When MnF2 (rutile type, 298 K) is measured, the heat capacity is 68 J/(mol K).
When Al (face-centered cubic, 293 K) is measured, the heat capacity is 24 J/(mol K).
When ICl (298 K) is measured, the heat capacity is 56 J/(mol K).
When Rb (Im-3m, bcc) is measured, the heat capacity is 29 J/(mol K).
Researchers measured Tl (293 K) and found that its heat capacity is 26 J/(mol K).
Researchers measured Sb2O5 and found that its heat capacity is 118 J/(mol K).
Researchers measured BaSO4 (298 K) and found that its heat capacity is 102 J/(mol K).
Researchers measured S (rhombic, mean over 0-32 C, 273 to 305 K) and found that its heat capacity is 23 J/(mol K).
Researchers measured S (mean over 0-100 C, 273 to 373 K) and found that its heat capacity is 24 J/(mol K).
When TiS2 (298.15 K) is measured, the heat capacity is 68 J/(mol K).
When Bi2O3 (monoclinic, 298 K) is measured, the heat capacity is 114 J/(mol K).
Researchers measured Fe2O3 and found that its heat capacity is 97 J/(mol K).
Researchers measured MgI2 (298.15 K) and found that its heat capacity is 75 J/(mol K).
When C70 (fullerene-C70, 298 K) is measured, the heat capacity is 650 J/(mol K).
When TiH2 (I4/mmm, 298.15 K) is measured, the heat capacity is 30 J/(mol K).
When (UO2)2Cl3 (298 K) is measured, the heat capacity is 204 J/(mol K).
Researchers measured VO1.24 (298 K) and found that its heat capacity is 46 J/(mol K).
Researchers measured CaSO4 and found that its heat capacity is 97 J/(mol K).
Researchers measured B10H14 and found that its heat capacity is 221 J/(mol K).
Researchers measured TiO2 (rutile, 298.15 K) and found that its heat capacity is 55 J/(mol K).
Researchers measured W and found that its heat capacity is 26 J/(mol K).
Researchers measured Mg2SiO4 (forsterite, approximate, 300 K) and found that its heat capacity is 120 J/(mol K).
When La2Se3 (298.15 K) is measured, the heat capacity is 126 J/(mol K).
Researchers measured Na2H2P2O7 (298 K) and found that its heat capacity is 198 J/(mol K).
When BN (P63/mmc, hexagonal) is measured, the heat capacity is 20 J/(mol K).
When Co3O4 (298 K) is measured, the heat capacity is 124 J/(mol K).
When PtTe2 (301 K) is measured, the heat capacity is 76 J/(mol K).
Researchers measured Rh (mean over 0-100 °C, 273 to 373 K) and found that its heat capacity is 26 J/(mol K).
When GeSe (298 K) is measured, the heat capacity is 50 J/(mol K).
Researchers measured AlN (P63mc, wurtzite, 300 K) and found that its heat capacity is 31 J/(mol K).
When MnSe (298 K) is measured, the heat capacity is 51 J/(mol K).
Researchers measured AlAs (cubic) and found that its heat capacity is 46 J/(mol K).